Values from experiment

Experiment gives Zn (313 K) a linear thermal expansion coefficient of 29.18 10⁻⁶/K.

Experiments find that Mo (bcc) has a linear thermal expansion coefficient of 5.6 10⁻⁶/K.

Experiment gives GaP (F-43m, zincblende, n-type, 1-8e16 cm-3, 300 K) a linear thermal expansion coefficient of 5.3 10⁻⁶/K.

Experiments find that CaCO3 (Pnma, aragonite, along acute bisector of optic axes, 313 K) has a linear thermal expansion coefficient of 34.6 10⁻⁶/K.

Experiment gives SiO2 (quartz, in the basal plane, 273 to 773 K) a linear thermal expansion coefficient of 20.9 10⁻⁶/K.

Experiment gives Fe (mean linear coefficient, 273 to 373 K) a linear thermal expansion coefficient of 11.9 10⁻⁶/K.

Experiments find that CaGdAlO4 (I4/mmm, along c) has a linear thermal expansion coefficient of 16 10⁻⁶/K.

Experiments find that Be2C (ceramic, hot-pressed or sintered, 298 to 1073 K) has a linear thermal expansion coefficient of 10.4 10⁻⁶/K.

Experiment gives GaN (P63mc, wurtzite, bulk, along c, 300 to 350 K) a linear thermal expansion coefficient of 2.8 10⁻⁶/K.

Experiment gives Bi2Sr2CaCu2O8 (along b, 293 K) a linear thermal expansion coefficient of 11 10⁻⁶/K.

Experiment gives MgO (ceramic, 673 to 1073 K) a linear thermal expansion coefficient of 14.5 10⁻⁶/K.

Experiment gives KGd(WO4)2 (along b, 100 K) a linear thermal expansion coefficient of 0.8 10⁻⁶/K.

Experiment gives CdS (greenockite, in the basal plane, 298 K) a linear thermal expansion coefficient of 6.5 10⁻⁶/K.

Experiment gives YB4 (ceramic, quasi-isotropic mean, pressed and sintered, 293 to 1273 K) a linear thermal expansion coefficient of 7.68 10⁻⁶/K.

Experiment gives Sb (R-3m, A7, along c, 293 to 373 K) a linear thermal expansion coefficient of 17.17 10⁻⁶/K.

Experiments find that Y2O3 has a linear thermal expansion coefficient of 6.8 10⁻⁶/K.